Experimental results

| composition | elastic constant C11 [GPa], measured |
|---|---|
| PbTe (altaite, 298 K) | 107 |
| ZnSe (cubic, 300 K) | 90 |
| FeS2 (cubic) | 361 |
| KH2PO4 (tetragonal (-42m)) | 74 |
| (ZrO2)0.9(Y2O3)0.1 (cubic) | 395 |
| V (300 K) | 229 |
| KBr (293 K) | 34 |
| LiF (298 K) | 114 |
| LiNbO3 (constant electric field) | 198 |
| Be (P63/mmc, hcp, 298 K) | 292 |
| Ni (fcc) | 249 |
| LiF (Fm-3m, NaCl structure, 1023 K) | 40 |
| NaF (Fm-3m, NaCl structure) | 97 |
| InAs (F-43m, 2.4e+17 carriers per cm³, zincblende, 300 K) | 86 |
| SiO2 (β, 873 K) | 117 |
| AlAs (F-43m, zincblende) | 120 |